{"formula": "VO2 (approximate value)", "source": "measured", "band gap [eV]": 0.6}
{"formula": "CdTlTe2 (α (trigonal), thermal gap, conductivity)", "source": "measured", "band gap [eV]": 0.18}
{"formula": "Te (298 K)", "source": "measured", "band gap [eV]": 0.32}
{"formula": "Hg0.788Cd0.212Te", "source": "measured", "band gap [eV]": 0.09}
{"formula": "AlSb (zincblende, 300 K)", "source": "measured", "band gap [eV]": 1.62}
{"formula": "SbSeBr (Pnma, SbSI type)", "source": "measured", "band gap [eV]": 1.84}
{"formula": "Cs3Sb2I9", "source": "measured", "band gap [eV]": 2.0}
{"formula": "AlAs (300 K)", "source": "measured", "band gap [eV]": 2.14}
{"formula": "CuInTe2 (optical and electrical conductivity)", "source": "measured", "band gap [eV]": 1.04}
{"formula": "Si (indirect, 90 K)", "source": "measured", "band gap [eV]": 1.13}
{"formula": "GaAs (film, electrodeposited polycrystalline film, non-uniform, overall Ga1.04As0.96)", "source": "measured", "band gap [eV]": 1.5}
{"formula": "B (indirect, extrapolated to 0 K, optical absorption, 0 K)", "source": "measured", "band gap [eV]": 1.56}
{"formula": "AlSb (F-43m, zincblende, 0 K)", "source": "measured", "band gap [eV]": 1.6}
{"formula": "AlP (F-43m, zincblende, approximate value)", "source": "measured", "band gap [eV]": 2.5}
{"formula": "Cu2O", "source": "measured", "band gap [eV]": 2.17}
{"formula": "In2Te3 (high-temperature, sphalerite, 298 K)", "source": "measured", "band gap [eV]": 1.04}
{"formula": "Cs2Hg6S7", "source": "measured", "band gap [eV]": 1.65}
{"formula": "Cd4SiSe6 (direct, photocurrent quantum yield spectra)", "source": "measured", "band gap [eV]": 1.74}
{"formula": "CaF2", "source": "measured", "band gap [eV]": 11.92}
{"formula": "PbGa2S4 (orthorhombic)", "source": "measured", "band gap [eV]": 2.38}
{"formula": "GaP (F-43m, zincblende, indirect, X minimum, 298 K)", "source": "measured", "band gap [eV]": 2.24}
{"formula": "ZnSe (F-43m, zincblende, value listed with bound-exciton luminescence data)", "source": "measured", "band gap [eV]": 2.82}
{"formula": "CdGeAs2 (p-type, photoconductivity, 295 K)", "source": "measured", "band gap [eV]": 0.5}
{"formula": "Be0.1Al0.9B12 (α-AlB12 related, thermal gap from conductivity above about 800 K, nominal composition, electrical conductivity)", "source": "measured", "band gap [eV]": 2.1}